{"formula": "CrTe (film)", "source": "experimental", "Curie temperature [K]": 343}
{"formula": "Ce0.97Co0.03O2 (film, dilute doped film, impurity phases not excluded)", "source": "experimental", "Curie temperature [K]": 725}
{"formula": "NiFe2Se4", "source": "experimental", "Curie temperature [K]": 67}
{"formula": "Cu(NH4)2Br4(H2O)2", "source": "experimental", "Curie temperature [K]": 1.73}
{"formula": "NdFe10SiC0.5 (BaCd11 type)", "source": "experimental", "Curie temperature [K]": 410}
{"formula": "Mn3AlN", "source": "experimental", "Curie temperature [K]": 818}
{"formula": "EuLuCuTe3 (ferromagnet)", "source": "experimental", "Curie temperature [K]": 3}
{"formula": "ZrFe2", "source": "experimental", "Curie temperature [K]": 630}
{"formula": "Eu2K6Zn5Ge41 (type-I clathrate)", "source": "experimental", "Curie temperature [K]": 4}
{"formula": "Mn3AlN1.1 (polycrystal)", "source": "experimental", "Curie temperature [K]": 802}
{"formula": "Ni (fcc)", "source": "experimental", "Curie temperature [K]": 627}
{"formula": "PrPt2 (Laves phase)", "source": "experimental", "Curie temperature [K]": 7.9}